Experimental results

Li2Si2O5 (amorphous) by measurement -> shear modulus 30 GPa
Fe0.94Si0.06 (cubic, Hill average from single-crystal moduli, 298 K) by measurement -> shear modulus 80 GPa
NaBr (Fm-3m, rock salt, Hill average of single-crystal elastic constants, 300 K) by measurement -> shear modulus 12 GPa
Si3N4 (ceramic, re-sintered, porosity below 0.2%) by measurement -> shear modulus 100 GPa
U (Cmcm, polycrystal, α) by measurement -> shear modulus 83 GPa
Ca5(PO4)3Cl (chlorapatite, synthetic) by measurement -> shear modulus 37 GPa
SiO2 (stishovite, Voigt-Reuss-Hill average, 298 K) by measurement -> shear modulus 232 GPa
Ni (300 K) by measurement -> shear modulus 72 GPa
Al2O3 (ceramic, 99.9% alumina, commercial grade) by measurement -> shear modulus 159 GPa
Ge (isotropic aggregate from single-crystal elastic data) by measurement -> shear modulus 54 GPa
Fe2SiO4 (olivine, 298 K) by measurement -> shear modulus 54 GPa
Fe0.943O (cubic, Hill average from single-crystal moduli, 298 K) by measurement -> shear modulus 46 GPa